Experimental results

Experiments find that SiO2 (amorphous, at 10000 nm) has a refractive index of 2.694.
Experiments find that Cu(OH)IO3 (at 589 nm, salesite, middle principal value) has a refractive index of 2.07.
Experiments find that Pb2Mn2Si2O9 (Pbcn, at 589 nm, kentrolite, least principal value) has a refractive index of 2.1.
Experiments find that AlO(OH) (at 589 nm, diaspore, least principal value) has a refractive index of 1.705.
Experiments find that Al2SiO5 (at 589 nm, kyanite, least principal value) has a refractive index of 1.715.
Experiment gives MgAl2(PO4)2(OH)2(H2O)8 (at 589 nm, gordonite, least principal value) a refractive index of 1.534.
Experiments find that Na2Mg6Si8O22F2 (C2/m, at 589 nm, fluor-magnesio-richterite, greatest principal value) has a refractive index of 1.5954.
Experiment gives MgF2 (at 3000 nm, along c) a refractive index of 1.3724.
Experiment gives AlVO4(H2O)3 (at 589 nm, steigerite, middle principal value) a refractive index of 1.734.
Experiments find that SiC (at 1064.2 nm, along c) has a refractive index of 2.6225.
Experiment gives NH4H2PO4 (at 546 nm, paraelectric, point group -42m, in the basal plane) a refractive index of 1.53.
Experiment gives ZnS (polycrystal, at 2000 nm) a refractive index of 2.2631.
Experiments find that MnHAsO4(H2O) (at 589 nm, krautite, least principal value) has a refractive index of 1.62.
Experiments find that CaSO4 (at 589 nm, orthorhombic, greatest principal value, 298 K) has a refractive index of 1.6137.
Experiments find that CaAl2Si6O16(H2O)5 (at 589 nm, epistilbite, least principal value) has a refractive index of 1.505.
Experiment gives CaCl2(H2O)6 (P321, at 589 nm, along c) a refractive index of 1.4949.